| compound | bond length [Å], measured |
|---|---|
| Tl0.96Ba2Nd0.2Ca0.8Cu2O6.86 (shortest, Ba-O(3), for Ba-O) | 2.726 |
| Mg(OH)2 (brucite, cation-oxygen distance, six-fold site mean, for Mg-O) | 2.099 |
| Nb3SBr7 (P3m1, within Nb3 cluster, for Nb-Nb) | 2.896 |
| Cd (P63/mmc, distorted hcp, for Cd-Cd, in the basal plane) | 2.973 |
| Zn4Se(B6O12) (boralite, for Zn-Se) | 2.368 |
| CaBi2O2(CO3)2 (beyerite, four equal distances, for Bi-O) | 2.29 |
| Na4Sn2Ge4O12(OH)4 (P-1, shortest at Sn(2) site, for Sn-O) | 2.009 |
| NiS (NiAs type, for Ni-S) | 2.39 |